Laboratory data

formula	zone-centre LO phonon (experimental) [cm⁻¹]
GaN (A1)	734
ZnS0.81Se0.19 (S-like (ZnS-like) mode of two-mode mixed crystal)	345